| Compound | Forbidden gap (eV) |
|---|---|
| Pb3Nb2O8 | 2.72 |
| Pb4SeBr6 | 1.6 |
| PbSnF4 | 3.5 |
| PbFe2Te4 | 0.55 |